{"formula": "NbO2 (I41/a)", "source": "experimental", "density [g/cm³]": 5.9}
{"formula": "KFeS2 (C2/c, X-ray density)", "source": "experimental", "density [g/cm³]": 2.66}